Measured properties

Researchers measured Pt (fcc, 293 K) and found that its density is 21.5 g/cm³. When Ca2(In0.5Fe0.5)(PO4)(HPO4)2(H2O) (calculated from X-ray cell) is measured, the density is 3.12 g/cm³. When Dy (at STP) is measured, the density is 8.556 g/cm³. Researchers measured Pd (at STP) and found that its density is 12 g/cm³. When (ZrO2)0.7199(Gd2O3)0.2801 is measured, the density is 6.9058 g/cm³. Researchers measured KCl (rocksalt) and found that its density is 1.984 g/cm³. Researchers measured CdTe (F-43m, sphalerite, 298 K) and found that its density is 5.8569 g/cm³. Researchers measured ZnAl2Te4 (defect chalcopyrite structure uncertain) and found that its density is 4.95 g/cm³. When CoSi is measured, the density is 6.57 g/cm³. When Al (commercially pure) is measured, the density is 2.706 g/cm³. When AgI (iodyrite) is measured, the density is 5.69 g/cm³. When CoTe1.8 is measured, the density is 7.739 g/cm³.